Measured properties

Researchers measured Ge (film, at 1500 nm, indicative, varies with preparation) and found that its refractive index is 4.8.
Researchers measured CsBr (at 2000 nm, cubic, 298 K) and found that its refractive index is 1.7.
When GaAs (at 436 nm) is measured, the refractive index is 5.1.
Researchers measured LiAlSi4O10 (at 589 nm, petalite, least principal value) and found that its refractive index is 1.5.
When Sb2S3 (at 589 nm, stibnite, least principal value) is measured, the refractive index is 3.4.
When K2Co(SO4)2(H2O)6 (at 656 nm, monoclinic, middle principal value) is measured, the refractive index is 1.5.
Researchers measured Na2Ca2(CO3)3 (at 589 nm, shortite, single listed index) and found that its refractive index is 1.6.
Researchers measured CsH2AsO4 (at 550 nm, along c) and found that its refractive index is 1.6.
When Ca3Al2(SiO4)3 (at 589 nm, hessonite garnet) is measured, the refractive index is 1.7.
When NH4H2PO4 (at 316.4 nm, along c) is measured, the refractive index is 1.5.
Researchers measured Fe2O3 (R-3c, hematite) and found that its refractive index is 2.9.
Researchers measured ZnO (film, at 550 nm) and found that its refractive index is 2.